Values from experiment

[measured] Pt (373 K): resistivity = 14 μΩ cm
[measured] Cu (electrical conductivity, near room temperature, 298 K): resistivity = 1.7 μΩ cm
[measured] Mn3Si (293 K): resistivity = 160 μΩ cm
[measured] W (film, lowest reported thin-film value, 295 K): resistivity = 5 μΩ cm
[measured] Ni0.3NbS2 (6.6e+21 carriers per cm³): resistivity = 220 μΩ cm
[measured] Al (printed as electrical conductivity, 293 K): resistivity = 2.6 μΩ cm
[measured] Ni (298 K): resistivity = 7.6 μΩ cm
[measured] W (293 K): resistivity = 5.5 μΩ cm
[measured] AuAl2: resistivity = 8 μΩ cm
[measured] TiN (fcc): resistivity = 11 μΩ cm
[measured] Cu0.795Mn0.205 (298 K): resistivity = 59 μΩ cm
[measured] Hf (600 K): resistivity = 78 μΩ cm
[measured] Nd0.7Sr0.3CoO3 (Pnma, ceramic, orthorhombic GdFeO3-type perovskite, total conductivity in air, metallic composition, oxygen content 3-delta, 1073 K): resistivity = 701 μΩ cm
[measured] Au (ideal, residual resistivity subtracted, 80 K): resistivity = 0.46 μΩ cm
[measured] Al (298 K): resistivity = 2.9 μΩ cm
[measured] Mn (amorphous, film, thin amorphous film): resistivity = 418 μΩ cm
[measured] Rb (Im-3m, bcc, 295 K): resistivity = 14 μΩ cm
[measured] Sn (in the basal plane, 298 K): resistivity = 9.3 μΩ cm
[measured] Au0.975Ge0.025 (disordered solid solution): resistivity = 13 μΩ cm
[measured] LiV2O4 (Fd-3m, spinel, 300 K): resistivity = 800 μΩ cm
[measured] Mo (polycrystal, 573.2 K): resistivity = 13 μΩ cm
[measured] Fe3O4 (Fd-3m, spinel, 298 K): resistivity = 4000 μΩ cm
[measured] Hg (polycrystal, rhombohedral, 220 K): resistivity = 21 μΩ cm
[measured] U (α (orthorhombic), 293 K): resistivity = 30 μΩ cm
[measured] Cu0.358Pd0.642 (25 wt% Cu, 300 K): resistivity = 47 μΩ cm
[measured] Al (78 K): resistivity = 0.23 μΩ cm
[measured] Ni0.6Co0.4 (cast and slowly cooled): resistivity = 10 μΩ cm
[measured] Pt0.899Ir0.101 (293 K): resistivity = 24 μΩ cm
[measured] TiN (Fm-3m, sodium chloride structure, single-crystal film deposited at high temperature on MgO): resistivity = 18 μΩ cm
[measured] As (293 K): resistivity = 34 μΩ cm
[measured] Fe (commercial ingot iron, typical value): resistivity = 9 μΩ cm
[measured] TaN (hexagonal): resistivity = 198 μΩ cm